Experimental results

According to lab measurements, SiO2 (oxide layer on silicon, without image-force lowering, with Si, SiO2's edge is higher) has a size of the conduction band offset of 3.1 eV.
According to lab measurements, Ga0.47In0.53As (lattice-matched on InP, with Al0.48In0.52As, Al0.48In0.52As's edge is higher) has a size of the conduction band offset of 0.51 eV.
According to lab measurements, GaAs (film, with Al0.27Ga0.73As, Al0.27Ga0.73As's edge is higher, 120 K) has a size of the conduction band offset of 0.2 eV.
According to lab measurements, GaN (beta-Ga2O3 formed by thermal oxidation of GaN, with Ga2O3, 298 K) has a size of the conduction band offset of 0.1 eV.
According to lab measurements, GaP ((110) face, amorphous Ge on GaP(110), with Ge) has a size of the conduction band offset of 0.77 eV.
According to lab measurements, SiO2 (amorphous, film, thermal oxide on silicon, with Si, SiO2's edge is higher) has a size of the conduction band offset of 3.23 eV.
According to lab measurements, InSb ((110) face, amorphous Si on InSb(110), with Si, Si's edge is higher) has a size of the conduction band offset of 0.94 eV.
In the laboratory, In0.04Ga0.96As (film, strained GaInAs layer on GaAs, with GaAs, GaAs's edge is higher) shows a size of the conduction band offset of 0.038 eV.
According to lab measurements, Ga2O3 (film, thermally oxidised, with GaN, Ga2O3's edge is higher) has a size of the conduction band offset of 0.1 eV.
In the laboratory, Si (amorphous, film, electron barrier from silicon into the oxide, with SiO2, SiO2's edge is higher) shows a size of the conduction band offset of 3.1 eV.
According to lab measurements, In0.53Ga0.47As (low temperature, about 0 K, with InP, InP's edge is higher, 0 K) has a size of the conduction band offset of 0.252 eV.
According to lab measurements, Si ((100) face, ultrathin oxide, 1000 C dry oxidation; from valence offset and measured oxide gap, with SiO2, SiO2's edge is higher) has a size of the conduction band offset of 3.34 eV.